[measured] Ru (polycrystal, as cast): Young's modulus = 410 GPa